Experiments find that Y3Fe4.25Al0.75O12 (along [100], 77 K) has a saturation magnetostriction of -2.2 10⁻⁶. Experiment gives Ni0.49Fe0.51 (approximate composition, typical value, along [100]) a saturation magnetostriction of 7 10⁻⁶. Experiment gives Ni0.8Fe2.2O4 (along [100], 298 K) a saturation magnetostriction of -36 10⁻⁶. Experiment gives Ni0.98Co0.02Fe2O4 (polycrystal, 298 K) a saturation magnetostriction of -32 10⁻⁶. Experiments find that CoFe2O4 (Fd-3m, polycrystal, spinel, magnetic-field-oriented polycrystal, approximate) has a saturation magnetostriction of -432 10⁻⁶. Experiment gives Fe (Im-3m, polycrystal, bcc, 298 K) a saturation magnetostriction of -4 10⁻⁶. Experiment gives (MnO)13(MgO)44(Fe2O3)43 (nominal oxide composition, along [111], 300 K) a saturation magnetostriction of -13.6 10⁻⁶. Experiment gives Fe0.229Ni0.771 (quenched, disordered, along [111], 298 K) a saturation magnetostriction of 1.7 10⁻⁶. Experiment gives Tb (polycrystal, value is 3/2 lambda_s, parallel minus perpendicular, 78 K) a saturation magnetostriction of 1250 10⁻⁶. Experiment gives Sm3Fe5O12 (Ia-3d, garnet, along [100], 298 K) a saturation magnetostriction of 21 10⁻⁶. Experiments find that CoFe2O4 (along [100], 298 K) has a saturation magnetostriction of -730 10⁻⁶. Experiments find that Fe88.9Al11.1 (along [111]) has a saturation magnetostriction of -7 10⁻⁶. Experiment gives Fe81.6Ga18.4 (polycrystal, strongly eta-textured rod, stress-annealed, strain from demagnetised state, zero stress, along rod axis) a saturation magnetostriction of 290 10⁻⁶. Experiment gives Tb3Fe5O12 (along [111], 4.2 K) a saturation magnetostriction of 2460 10⁻⁶. Experiments find that MnFe2O4 (Fd-3m, polycrystal, spinel, 298 K) has a saturation magnetostriction of -5 10⁻⁶. Experiment gives Ni (relative to demagnetized state, along [100]) a saturation magnetostriction of -50.7 10⁻⁶. Experiments find that Fe3O4 (spinel) has a saturation magnetostriction of 35 10⁻⁶. Experiment gives Ni0.49Fe0.51 a saturation magnetostriction of 28 10⁻⁶. Experiments find that Fe80.38Ga19.6C0.03 (value is (3/2)lambda100, not lambda100; water-quenched, along [100]) has a saturation magnetostriction of 396 10⁻⁶. Experiment gives Co a saturation magnetostriction of -50 10⁻⁶. Experiment gives FeCo (Pm-3m, CsCl type, ordered, approximate, along [100], 298 K) a saturation magnetostriction of 140 10⁻⁶. Experiments find that Fe84Ga16 (along [111]) has a saturation magnetostriction of -14 10⁻⁶. Experiment gives Fe80Nb3B17 (amorphous, melt-spun metallic glass, 298 K) a saturation magnetostriction of 16 10⁻⁶. Experiments find that MnNi3 (Pm-3m, Cu3Au(L1_2) type, ordered, along [100], 290 K) has a saturation magnetostriction of -3.7 10⁻⁶.